When TiC (effective Richardson value) is measured, the work function is 3.35 eV.

Researchers measured Rh and found that its work function is 4.76 eV.

Researchers measured Ni (average of widely scattered measurements) and found that its work function is 4.84 eV.

When EuB6 (approximate) is measured, the work function is 3 eV.

Researchers measured Mo ((112) face, bcc) and found that its work function is 4.55 eV.

When Pt ((110) face) is measured, the work function is 5.84 eV.

Researchers measured MnB2 (probably effective work function) and found that its work function is 4.14 eV.

Researchers measured TiO2 ((110) face, oxygen-depleted surface, annealed in vacuum) and found that its work function is 4.46 eV.

Researchers measured W (thermionic hairpin cathode) and found that its work function is 4.5 eV.

Researchers measured LaB6 (thermionic cathode material) and found that its work function is 2.69 eV.

Researchers measured CaO and found that its work function is 1.77 eV.

Researchers measured Ru (film, metal gate) and found that its work function is 4.68 eV.

When Al (polycrystal) is measured, the work function is 4.19 eV.

When UB12 is measured, the work function is 2.89 eV.

Researchers measured ZrB and found that its work function is 4.48 eV.

Researchers measured Ca (average of handbook values) and found that its work function is 2.86 eV.

Researchers measured In2O3 and found that its work function is 4.8 eV.

Researchers measured Gd (polycrystal) and found that its work function is 2.9 eV.

When Tl (average over several experimental determinations) is measured, the work function is 3.7 eV.

Researchers measured Li (Im-3m, bcc, 298 K) and found that its work function is 2.93 eV.

When W (polycrystalline average) is measured, the work function is 4.54 eV.

Researchers measured MoSe2 (film, exfoliated trilayer on graphene/SiC, in ambient air, n-type) and found that its work function is 4.37 eV.

When Ir (clean surface) is measured, the work function is 4.9 eV.

When Ta ((110) face, clean surface) is measured, the work function is 4.8 eV.

Researchers measured W ((111) face, bcc, mean of 11 values) and found that its work function is 4.45 eV.

When TaB2 (effective thermionic, high temperature, 1100 to 1550 K) is measured, the work function is 4.26 eV.

Researchers measured Pt and found that its work function is 5.29 eV.

Researchers measured Cd (P63/mmc, polycrystal, hcp) and found that its work function is 4.1 eV.

When Ni17Y2 (thermionic, at maximum emission current, 1250 to 1500 K) is measured, the work function is 3.85 eV.

When Bi (average of many determinations) is measured, the work function is 4.4 eV.

Researchers measured Nb and found that its work function is 3.96 eV.

When Al (freshly distilled) is measured, the work function is 4.43 eV.